Experimental results

Measurements on Pd (corrected for zero-point effects) yield a unit cell of a = 3.88 Å.

Measurements on Pb6As2O7Cl4 (heliophyllite) yield a unit cell of a = 10.82 Å, b = 10.78 Å, c = 25.58 Å.

Measurements on Ge30.7P15.3Se5.38 (Fm-3, type-I clathrate superstructure (semiclathrate)) yield a unit cell of a = 20.31 Å.

Measurements on Fe2O3 (powder, maghemite, natural soil magnetic extract, contains Al impurity) yield a unit cell of a = 8.31 Å.